K2Hg3Ge2S8 is characterized by a forbidden gap of around 2.7 eV.

Consider KSb5S8, which has a forbidden gap of around 1.82 eV.